{"formula": "Fe0.9Al0.1Se0.85 (tetragonal PbO type, onset, approximate)", "source": "measured", "superconducting temperature [K]": 8.5}
{"formula": "LuOs2 (Laves phase)", "source": "measured", "superconducting temperature [K]": 3.42}
{"formula": "SrTiO3", "source": "measured", "superconducting temperature [K]": 0.35}
{"formula": "Ca3Co4Sn13 (Pr3Rh2Sn13 type, cP40)", "source": "measured", "superconducting temperature [K]": 5.9}
{"formula": "Y0.4Lu0.6Ba2Cu3O7 (ceramic, diamagnetic onset; oxygen content 7-delta)", "source": "measured", "superconducting temperature [K]": 89.9}
{"formula": "YbGa1.31Si0.69 (P6/mmm, polycrystal, AlB2 type, onset)", "source": "measured", "superconducting temperature [K]": 1.9}
{"formula": "La1.59Na0.41CuO4 (resistive midpoint)", "source": "measured", "superconducting temperature [K]": 18}
{"formula": "VN", "source": "measured", "superconducting temperature [K]": 9}
{"formula": "YBa2Cu3O7 (fully oxygenated)", "source": "measured", "superconducting temperature [K]": 92}
{"formula": "(Mo0.5Ru0.5)80P20 (amorphous, metallic glass)", "source": "measured", "superconducting temperature [K]": 5.4}
{"formula": "SmBa2Cu3O7 (film, oxygen 7-δ, near optimal doping, on LaAlO3)", "source": "measured", "superconducting temperature [K]": 87}
{"formula": "Al (polycrystal, cubic)", "source": "measured", "superconducting temperature [K]": 1.175}
{"formula": "Nb0.1Mo0.35Ru0.35Rh0.1Pd0.1 (P63/mmc, hcp, nominal composition, trace secondary phase)", "source": "measured", "superconducting temperature [K]": 5.58}
{"formula": "TlSr2Ca0.5Y0.5Cu2O7", "source": "measured", "superconducting temperature [K]": 90}
{"formula": "EuBa2Cu3O7 (orthorhombic Y123 type, oxygen content 7-x)", "source": "measured", "superconducting temperature [K]": 94.9}
{"formula": "Nd1.85Ce0.15CuO3.93 (approximate, electron-doped)", "source": "measured", "superconducting temperature [K]": 24}
{"formula": "HoMo6S8 (Chevrel, zero field, sample-dependent, re-enters normal state at 0.6 K)", "source": "measured", "superconducting temperature [K]": 1.3}
{"formula": "La1.8Ba0.2Cu0.95Li0.05O4 (onset, oxygen content 4-y)", "source": "measured", "superconducting temperature [K]": 15}
{"formula": "TlBa2Ca4Cu5O13", "source": "measured", "superconducting temperature [K]": 114}
{"formula": "Rh2Ga9 (Pc, Rh2Ga9 type)", "source": "measured", "superconducting temperature [K]": 1.95}
{"formula": "(Cu0.5C0.5)Ba2Ca2Cu3O9 ((Cu,C)-1223, oxygen excess of unstated delta)", "source": "measured", "superconducting temperature [K]": 67}
{"formula": "YbGa1.1Si0.9 (P6/mmm, AlB2 type)", "source": "measured", "superconducting temperature [K]": 2.4}
{"formula": "Bi2Sr2CaCu2O8 (film, 2212, resistive onset, c-axis oriented CVD film on MgO, weak 2201 impurity)", "source": "measured", "superconducting temperature [K]": 90}
{"formula": "ThNi2B2C (I4/mmm, LuNi2B2C type)", "source": "measured", "superconducting temperature [K]": 8}
{"formula": "PtSi (B31)", "source": "measured", "superconducting temperature [K]": 0.88}
{"formula": "Cr (film, ion-beam sputtered with Xe, gas incorporated)", "source": "measured", "superconducting temperature [K]": 1.5}
{"formula": "YBa2Cu3O6.9 (approximate value)", "source": "measured", "superconducting temperature [K]": 90}
{"formula": "Nb0.9Rh1.1 (orthorhombic)", "source": "measured", "superconducting temperature [K]": 3.07}
{"formula": "Tl2Ba2CaCu2O8 (2212)", "source": "measured", "superconducting temperature [K]": 110}
{"formula": "Y0.9Si0.1C1.35 (A2C3 structure, cubic)", "source": "measured", "superconducting temperature [K]": 11.3}
{"formula": "Hg (solid, isotope-enriched, mean mass 202.4)", "source": "measured", "superconducting temperature [K]": 4.143}
{"formula": "V3Ge", "source": "measured", "superconducting temperature [K]": 5.9}